Experimental results

## Fe2CoO4 (spinel)
Lab-measured results
unit cell: a = 8.37 Å

## CuGa0.25In0.75S0.5Se1.5 (F-43m, film, sphalerite, cubic sphalerite subcell, spray pyrolysis)
Lab-measured results
unit cell: a = 5.71 Å